Laboratory data

Sr (fcc, 293 K) by measurement -> resistivity 13.4 μΩ cm
Mg (573.2 K) by measurement -> resistivity 9 μΩ cm
Ni50Nb50 (amorphous, metallic glass) by measurement -> resistivity 195 μΩ cm
Pt0.892Rh0.108 (annealed) by measurement -> resistivity 17 μΩ cm